compound, source, superconducting temperature [K]
La3Ni2(BN)2N, measured, 14